Reported measurements

Experiment gives MgAl4O7 (at 589 nm, spinel, synthetic, alumina-rich) a refractive index of 1.724. Experiment gives K2SO4 (at 434 nm, orthorhombic, least principal value) a refractive index of 1.5012. Experiment gives CaCO3 (at 589 nm, orthorhombic, middle principal value, 298 K) a refractive index of 1.681. Experiment gives ZnS (at 5000 nm, Irtran 2 material) a refractive index of 2.22. Experiments find that ZnO (at 3390 nm, along c) has a refractive index of 1.916. Experiments find that Ge (at 589 nm, cubic, 300 K) has a refractive index of 5.6. Experiments find that CdS (at 633 nm, hexagonal (6mm), in the basal plane) has a refractive index of 2.46. Experiment gives ZnSe (at 548 nm, cubic, point group -43m) a refractive index of 2.66. Experiment gives CaSi4Al2O12(H2O)6 (at 589 nm, chabazite, greatest principal value) a refractive index of 1.48. Experiment gives RbHSO4 (at 589 nm, orthorhombic, middle principal value) a refractive index of 1.473. Experiment gives Al2O3 (film, at 1600 nm, substrate at 300 C) a refractive index of 1.59. Experiment gives CaMg0.5AlSi1.5O6 (at 589 nm, clinopyroxene, least principal value) a refractive index of 1.682. Experiments find that Be (at 1030 nm, 298 K) has a refractive index of 3.26. Experiments find that Ca2B(OH)4(AsO4) (I-4, at 589 nm, cahnite, along c) has a refractive index of 1.655. Experiment gives As50Se50 (amorphous, film, at 632.8 nm, after halogen lamp exposure) a refractive index of 3.101. Experiments find that SiO2 (at 589 nm, tridymite, orthorhombic, synthetic, greatest principal value) has a refractive index of 1.473. Experiments find that NaAl3(PO4)2(OH)4 (at 589 nm, brazilianite, middle principal value) has a refractive index of 1.605. Experiment gives NaAlSi3O8 (at 589 nm, albite, natural, 98 mol% albite, least principal value) a refractive index of 1.529. Experiment gives Al2SiO5 (Pnma, at 589 nm, sillimanite, greatest principal value) a refractive index of 1.673. Experiments find that Ca5(SiO4)2(OH)2 (at 589 nm, calciochondrodite, mean index) has a refractive index of 1.63. Experiments find that Ca3Ti2O7 (at 589 nm, along c) has a refractive index of 2.16. Experiments find that Bi12GeO20 (at 589 nm) has a refractive index of 2.5703. Experiments find that Ca2V10O25 (at 589 nm, melanovanadite, middle principal value) has a refractive index of 1.96. Experiment gives ZrSiO4 (zircon, average index) a refractive index of 1.95. Experiments find that K4Fe(CN)6 (Cmmm, at 589 nm, orthorhombic, greatest principal value) has a refractive index of 1.591. Experiment gives Hg2SO4 (at 589 nm, greatest principal value) a refractive index of 2.21. Experiments find that As2S3 (amorphous, at 560 nm, 298 K) has a refractive index of 2.6869. Experiment gives CuGaS2 (at 10600 nm, tetragonal, along c) a refractive index of 2.4201. Experiments find that RbYbF4 (at 589 nm, Ng' of crystal grains, may not be principal index, greatest principal value) has a refractive index of 1.481. Experiments find that Ta2O5 (film, at 1500 nm, indicative, varies with preparation) has a refractive index of 2.1. Experiment gives MgO (median index) a refractive index of 1.74. Experiment gives Na0.6Ca0.4Al1.4Si2.6O8 (at 589 nm, low-temperature plagioclase (andesine), middle principal value) a refractive index of 1.553.